Measured properties

composition & method & saturation magnetisation [T] \\
\hline
NiFe2O4 (spinel, 298 K) & experiment & 0.34 \\
CuFe2O4 (Fd-3m, inverse spinel, saturation flux density, 290 K) & experiment & 0.2 \\